Reported measurements

[experimental] GaAs (D+/D2+ level, optical threshold, Zn-doped p-type, for As antisite (EL2), 1.7 K): defect level above the valence band = 0.52 eV
[experimental] GaAs (acceptor, 2-/3- transition, for Ga vacancy): defect level above the valence band = 1.33 eV
[experimental] Ge (deep level, for Fe): defect level above the valence band = 0.34 eV
[experimental] Si (second gold level, approximate, for Au): defect level above the valence band = 0.35 eV
[experimental] Si (acceptor, second level, for Zn): defect level above the valence band = 0.3 eV
[experimental] Si (donor, interstitial, for Mo): defect level above the valence band = 0.28 eV
[experimental] Si (deep level of the centre with the 0.943 eV luminescence line, for Cu* (copper-related defect)): defect level above the valence band = 0.17 eV
[experimental] CdTe (for Te antisite-two Cd vacancies complex): defect level above the valence band = 0.46 eV
[experimental] Si (acceptor, substitutional, for Ga): defect level above the valence band = 0.07 eV
[experimental] Si (for Tl): defect level above the valence band = 0.246 eV
[experimental] SiC (4H, deep aluminium, possibly complex with carbon vacancy, for Al): defect level above the valence band = 0.23 eV
[experimental] Si (acceptor, approximate, for In): defect level above the valence band = 0.16 eV
[experimental] Si (Fd-3m, diamond, donor, for Cu): defect level above the valence band = 0.24 eV
[experimental] GaP (single acceptor (0/-), for Ni): defect level above the valence band = 0.5 eV
[experimental] InP (hole trap, In site, for Mn): defect level above the valence band = 0.25 eV
[experimental] InSb (double acceptor, first level, for Cu): defect level above the valence band = 0.023 eV
[experimental] CdSe (single donor (0/+), for Fe): defect level above the valence band = 0.64 eV
[experimental] Ge (acceptor, impurity ionisation energy, for Hg): defect level above the valence band = 0.086 eV
[experimental] GaN (Fe3+/Fe2+ charge transition, Ga site, for Fe): defect level above the valence band = 2.86 eV
[experimental] GaAs (from fitting over temperature range, for Cr, 4 to 300 K): defect level above the valence band = 0.74 eV
[experimental] Si (irradiated pure Si, for vacancy-boron complex): defect level above the valence band = 0.45 eV
[experimental] CdTe (acceptor, -/2- transition, for Cd vacancy-O_Te pair): defect level above the valence band = 0.19 eV
[experimental] GaAs (substitutional, double acceptor, second acceptor level (Cu2-), for Cu): defect level above the valence band = 0.44 eV
[experimental] GaAs (shallow acceptor, C on As site, for C): defect level above the valence band = 0.03 eV
[experimental] Si (Cu-related hole trap, for Cu): defect level above the valence band = 0.35 eV
[experimental] Si (metastable defect, for interstitial Fe-substitutional Al pair): defect level above the valence band = 0.13 eV
[experimental] CoO (ceramic, acceptor, Li+-Co3+ centre, low Li concentration limit, for Li): defect level above the valence band = 0.43 eV
[experimental] InP ((110) face, 0/+ charge transition, donor, vacancy at cleaved p-type surface, not bulk, for P surface vacancy): defect level above the valence band = 0.75 eV
[experimental] GaN (shallow acceptor, Mg on Ga site, for Mg): defect level above the valence band = 0.2 eV
[experimental] GaAs (-/-- transition, for Ga antisite): defect level above the valence band = 0.23 eV
[experimental] Si (acceptor, substitutional, for In): defect level above the valence band = 0.16 eV
[experimental] Si (second donor level (+/++), p-type, electron-irradiated, for vacancy): defect level above the valence band = 0.13 eV